Reported measurements

- CdS (greenockite, constant electric field, 298 K): shear modulus (lab-measured) 17.1 GPa
- Al2SiO5 (sillimanite, Voigt-Reuss-Hill average, 298 K): shear modulus (lab-measured) 91.5 GPa
- Ag (fcc): shear modulus (lab-measured) 30 GPa
- SrF2 (Fm-3m, fluorite): shear modulus (lab-measured) 34.6 GPa
- W (quasi-isotropic, 298 K): shear modulus (lab-measured) 160.1 GPa
- Ta (cubic, 298 K): shear modulus (lab-measured) 68.61 GPa
- MgO (ceramic, dense, grain size 1-3 um, 298 K): shear modulus (lab-measured) 130 GPa
- Mg (polycrystal): shear modulus (lab-measured) 16.67 GPa
- CdSe (P63mc): shear modulus (lab-measured) 15.3 GPa
- Lu (polycrystal, 300 K): shear modulus (lab-measured) 25.5 GPa
- ZnS (F-43m, zincblende, on (111) plane, derived from elastic constants, along in (111) plane): shear modulus (lab-measured) 28.47 GPa
- B4C (ceramic, hot-pressed, porosity below 0.5%, 21.7 mass% C): shear modulus (lab-measured) 188 GPa
- Al (polycrystal, commercial-purity foil, above 99%): shear modulus (lab-measured) 26.5 GPa
- Mg0.845Fe0.152SiO3 (orthorhombic pyroxene, isotropic average, 298 K): shear modulus (lab-measured) 75.5 GPa
- Fe3Al2(SiO4)3 (almandine, average over crystal directions, 298 K): shear modulus (lab-measured) 95.2 GPa
- Au (isotropic aggregate, 293 K): shear modulus (lab-measured) 26.9 GPa